Measured properties

- CrN (298 K): formation enthalpy (experimental) -29.5 kcal/mol
- SnSe (SOL-B, 298 K): formation enthalpy (experimental) -22.6 kcal/mol
- BaO (298 K): formation enthalpy (experimental) -132.1 kcal/mol
- UO3 (β, orthorhombic): formation enthalpy (experimental) -291.8 kcal/mol
- SrCO3 (298 K): formation enthalpy (experimental) -290 kcal/mol
- MoSi2 (298 K): formation enthalpy (experimental) -31.48 kcal/mol
- NiAl (Pm-3m, CsCl type, 298 K): formation enthalpy (experimental) -28.3 kcal/mol
- SmI3 (β, 298 K): formation enthalpy (experimental) -153.4 kcal/mol